Task: give the experimental result for SiC.
Answer: Young's modulus 370 GPa

Task: give the experimental result for Al2O3 (ceramic, hot pressed).
Answer: Young's modulus 365 GPa

Task: give the experimental result for SiO2 (298 K).
Answer: Young's modulus 74 GPa

Task: give the experimental result for Al2O3 (ceramic, hot pressed, essentially pure tool ceramic).
Answer: Young's modulus 390 GPa

Task: give the experimental result for C (graphene, graphene bilayer, in the basal plane).
Answer: Young's modulus 1040 GPa

Task: give the experimental result for MoS2 (2H, bilayer, in the basal plane).
Answer: Young's modulus 200 GPa

Q: What Young's modulus has been measured for TiAl3?
A: 220 GPa.

Q: What Young's modulus has been measured for BeO (ceramic, 1273 K)?
A: 226 GPa.

Task: give the experimental result for AlN (ceramic, hot-pressed, 1673 K).
Answer: Young's modulus 276 GPa

Q: What Young's modulus has been measured for SiO2 (amorphous, fused quartz)?
A: 69 GPa.

Task: give the experimental result for MgO (polycrystal, porosity 2%, 1573 K).
Answer: Young's modulus 220 GPa

Q: What Young's modulus has been measured for Y2O3 (ceramic)?
A: 165 GPa.